Experimental results

Q: What optical gap has been measured for ZnO (P63mc, polycrystal, wurtzite)?
A: 3.2 eV.

Task: give the experimental result for Si (amorphous, film, hydrogenated a-Si:H, plasma-enhanced CVD from hydrogen-diluted silane).
Answer: optical gap 1.7 eV

Q: What optical gap has been measured for SiO2 (amorphous, absorption energy)?
A: 8.7 eV.

Task: give the experimental result for Zn0.96Cd0.04O (P63mc, film, wurtzite, electrodeposited, annealed at 300 C, optical transmittance).
Answer: optical gap 3.3 eV

Q: What optical gap has been measured for CdS (film)?
A: 2.4 eV.

Task: give the experimental result for Ge15Se85 (amorphous, film, evaporated, annealed at 100 C, Tauc plot).
Answer: optical gap 2.0 eV

Q: What optical gap has been measured for CdTe (film, cubic, CdCl2 treated (CCT), 5 ppm I in bath, optical absorption, 298 K)?
A: 1.5 eV.

Q: What optical gap has been measured for Sb2Se3 (film, direct, electrodeposited film, optical absorption)?
A: 1.0 eV.

Q: What optical gap has been measured for Si (amorphous, film, hydrogenated (a-Si:H), typical value, varies with deposition conditions, Tauc plot)?
A: 1.8 eV.

Task: give the experimental result for Cu2O (Pn-3m, film, cuprite, transmittance).
Answer: optical gap 2.2 eV

Task: give the experimental result for SnS2 (chemical vapor transport grown, 800-700 C).
Answer: optical gap 2.2 eV

Q: What optical gap has been measured for Fe2O3 (corundum, indirect, photoelectrolysis quantum efficiency)?
A: 1.9 eV.

Q: What optical gap has been measured for Al0.0775Ga0.9225N (P63mc, film, wurtzite, n-type unintentionally doped, on sapphire, UV-VIS transmission, 298 K)?
A: 3.6 eV.

Task: give the experimental result for YMnO3 (film, hexagonal, film on Si; second absorption edge at 1.35 eV).
Answer: optical gap 1.6 eV

Task: give the experimental result for CuInSe2 (film, solar-cell absorber, average in depletion region, external quantum efficiency).
Answer: optical gap 1.0 eV

Task: give the experimental result for CdSe (P63mc, wurtzite, approximate value, 298 K).
Answer: optical gap 1.7 eV